{"formula": "Zn3P2 (P42/nmc, tetragonal)", "source": "measured", "unit cell": "a = 8.1 Å, c = 11.45 Å"}
{"formula": "HoTl (Pm-3m, CsCl type, 298 K)", "source": "measured", "unit cell": "a = 3.73 Å"}
{"formula": "SnO2 (P42/mnm, rutile)", "source": "measured", "unit cell": "a = 4.74 Å, c = 3.19 Å"}
{"formula": "YClH0.82 (R-3m, ZrCl type)", "source": "measured", "unit cell": "a = 3.75 Å, c = 27.39 Å"}
{"formula": "NbN (fcc)", "source": "measured", "unit cell": "a = 4.4 Å"}
{"formula": "Cu3YS3 (P-3, trigonal)", "source": "measured", "unit cell": "c = 6.36 Å"}
{"formula": "PdAsSe (Pa-3, kalungaite, cubic)", "source": "measured", "unit cell": "a = 6.09 Å"}
{"formula": "Mg2SiO4 (forsterite, 1873 K)", "source": "measured", "unit cell": "a = 4.83 Å, b = 10.46 Å, c = 6.11 Å"}
{"formula": "P3Sn4 (R-3m, Bi3Se4 type)", "source": "measured", "unit cell": "c = 35.35 Å"}
{"formula": "(Cl3PNPCl3)(VOCl4)", "source": "measured", "unit cell": "a = 9.81 Å, b = 15.79 Å, c = 19.74 Å"}
{"formula": "ZnAl2S4 (Fd-3m, spinel, low-temperature form)", "source": "measured", "unit cell": "a = 9.99 Å"}
{"formula": "Ag (Fm-3m, fcc, 293 K)", "source": "measured", "unit cell": "a = 4.08 Å"}
{"formula": "Al7Cu2Fe (tP40)", "source": "measured", "unit cell": "a = 6.34 Å, c = 14.87 Å"}
{"formula": "LiFeSO4F (powder, tavorite)", "source": "measured", "unit cell": "a = 5.17 Å, b = 5.49 Å, c = 7.22 Å"}
{"formula": "Th0.5Y0.5O1.75 (Fm-3m, fluorite, limiting solid solution, anion vacancies)", "source": "measured", "unit cell": "a = 5.56 Å"}
{"formula": "Fe (bcc (alpha), 298 K)", "source": "measured", "unit cell": "a = 2.87 Å"}